Experimental results

Experiments find that Nb (wire) has a density of 8.6 g/cm³.
Experiment gives Cu6Hg0.973SiS5.973 (cubic, calculated from X-ray cell) a density of 5.416 g/cm³.
Experiments find that Na2Mg4Mn12As2Si12O43(OH)6 (johninnesite) has a density of 3.48 g/cm³.
Experiment gives MgSO4(H2O)7 (rhombic, 293 K) a density of 1.68 g/cm³.